compound	standard entropy (measured) [J/(mol K)]
KCl (298 K)	82.68